Laboratory data

Researchers measured Fe0.322Cr0.678 and found that its Curie temperature is 541 K.

Researchers measured Fe23Y6 and found that its Curie temperature is 481 K.